## Mo0.04Ti0.96
Experimental results
superconducting temperature: 2 K

## K3Ba3C60 (bcc)
Experimental results
superconducting temperature: 5.6 K

## Tl2Ba2Ca2Cu3O10 (Tl-2223, approximate)
Experimental results
superconducting temperature: 124 K

## ThSi2
Experimental results
superconducting temperature: 3.16 K